Reported measurements

Experiments find that P (white) has a heat of fusion of 0.627 kJ/mol.

Experiments find that MoO3 has a heat of fusion of 52.5 kJ/mol.